Measured properties

compound & method & diffusion coefficient [cm²/s] \\
\hline
Fe (Im-3m, polycrystal, α, ferromagnetic, for Au, 972.1 K) & experiment & 9.58e-14 \\
Ta (polycrystal, read from a graph, for Co, 2128 K) & experiment & 1.4e-09 \\